Values from experiment

[experimental] GaTlSnS4 (β, cubic): unit cell = a = 12.994 Å
[experimental] KCl (Fm-3m, rocksalt): unit cell = a = 6.276 Å
[experimental] MnB2 (P6/mmm, C32): unit cell = c = 3.035 Å
[experimental] Mg2Al4Si5O18 (cordierite): unit cell = a = 17.079 Å, b = 9.73 Å, c = 9.356 Å
[experimental] K3MnF6 (powder, tetragonal supercell, Z = 32): unit cell = a = 17.5 Å, c = 16.6 Å
[experimental] CdS (F-43m, film, cubic (zincblende), chemical bath deposited on glass, annealed in H2+N2 at 250 C): unit cell = a = 5.792 Å
[experimental] YRu3Si2 (hexagonal LaRu3Si2 type, metastable): unit cell = a = 5.543 Å, c = 7.152 Å
[experimental] PbAl3(AsO4)(SO4)(OH)6 (hidalgoite, rhombohedral): unit cell = a = 7.114 Å